Values from experiment

By experiment, one obtains for CuCl2 a formation enthalpy of -223.6 kJ/mol.
By experiment, one obtains for Ca2Mg5Si8O22(OH)2 (C2/m, tremolite, 298 K) a formation enthalpy of -12302 kJ/mol.
By experiment, one obtains for Cd3(SO4)3(H2O)8 (298 K) a formation enthalpy of -5183 kJ/mol.
By experiment, one obtains for SO3 (298.15 K) a formation enthalpy of -454.51 kJ/mol.
By experiment, one obtains for Y2O3 (298 K) a formation enthalpy of -1910 kJ/mol.
Measurements on KI3 (298 K) yield a formation enthalpy of -328 kJ/mol.
By experiment, one obtains for CsBH4 (298 K) a formation enthalpy of -264 kJ/mol.
Measurements on ZnCl2 (tetragonal) yield a formation enthalpy of -415 kJ/mol.